Values from experiment

## Cu31S16 (djurleite, orthorhombic)
Measured results
unit cell: a = 15.71 Å, b = 13.56 Å, c = 26.84 Å

## HfF4 (monoclinic)
Measured results
unit cell: a = 9.47 Å, b = 9.84 Å, c = 7.62 Å

## CrBr3 (R-3, BiI3 type)
Measured results
unit cell: c = 18.2 Å

## MnSb2O4 (P42/mbc, Pb3O4 type)
Measured results
unit cell: a = 8.72 Å

## NaPrF4 (P-6, hexagonal, low-temperature)
Measured results
unit cell: a = 6.12 Å, c = 3.74 Å

## PdO (P42/mmc, tetragonal)
Measured results
unit cell: c = 5.34 Å

## CuDyPbS3 (orthorhombic)
Measured results
unit cell: a = 3.93 Å, b = 12.89 Å, c = 10.21 Å

## Cu2O (cuprite, 299 K)
Measured results
unit cell: a = 4.27 Å

## Hf5Si4 (P41212, Zr5Si4 type)
Measured results
unit cell: a = 7.04 Å, c = 12.83 Å

## Cr0.5Li1.5VO4 (Fd-3m, spinel)
Measured results
unit cell: a = 8.2 Å

## Mn3C (Fe3C type)
Measured results
unit cell: a = 4.54 Å, b = 5.1 Å, c = 6.79 Å

## SrAg0.9Zn0.1 (stacking variant of FeB type)
Measured results
unit cell: a = 4.76 Å, b = 24.86 Å, c = 6.4 Å